Laboratory data

- Mn3(AsO4)(OH)3(H2O) (hemafibrite, highest of several measured values): density (experimental) 3.6 g/cm³
- SiO2 (amorphous, approximate, transparent fused silica): density (experimental) 2.2 g/cm³
- Mg4Al2(OH)12(CO3)(H2O)3 (quintinite-3T): density (experimental) 2.1 g/cm³
- CaF2 (Fm-3m, fluorite, given as specific gravity): density (experimental) 3.2 g/cm³
- UO2 (given as specific gravity): density (experimental) 11 g/cm³
- Ta (0 K): density (experimental) 17 g/cm³
- Fe4Mn77Si19 (C2, K-phase): density (experimental) 6.5 g/cm³
- MoBr3 (hexagonal, 298 K): density (experimental) 4.9 g/cm³
- Tb (Cmcm, α′ orthorhombic (α′Dy type), 220 K): density (experimental) 8.2 g/cm³
- MnO2 (pyrolusite, given as specific gravity): density (experimental) 5 g/cm³
- Pr (initial density of shock samples): density (experimental) 6.8 g/cm³
- MgH2 (P42/mnm, tetragonal): density (experimental) 1.4 g/cm³